Another example is bismuth iodide, with a band gap of approximately 1.7 eV. It takes 3.1 eV to lift an electron across the band gap of La3Ge2S8I.